Measured properties

composition & method & reflectance [%] \\
\hline
Cu3AsS4 (enargite, green light, greatest principal value) & experiment & 28.5 \\
Tl3AsS3 (R3m, at 589 nm, ellisite) & experiment & 28.9 \\
Al (at 10600 nm, mainly polished surfaces, 298 K) & experiment & 98 \\
CuFe2S3 (cubic cubanite, in air, visible light, rounded) & experiment & 35 \\